Laboratory data

Q: What activation energy of diffusion has been measured for ZnO (polycrystal, for Zn, 1073 to 1603 K)?
A: 74 kcal/mol.

Task: give the experimental result for Ti (polycrystal, β, lower-energy term of two listed, for Fe, 1173 to 1873 K).
Answer: activation energy of diffusion 31.6 kcal/mol

Task: give the experimental result for Ta (for Ta, 1473 to 2573 K).
Answer: activation energy of diffusion 98.7 kcal/mol

Task: give the experimental result for LiH (deuterium tracer, three-dimensional diffusion model, for D, 673 to 823 K).
Answer: activation energy of diffusion 24.3 kcal/mol